Laboratory data

By experiment, one obtains for MgSiO3 (at 589 nm, enstatite, natural mineral, gamma minus alpha) a birefringence of 0.009.
Measurements on KAlSi2O6 (at 589 nm, leucite, approximate) yield a birefringence of 0.001.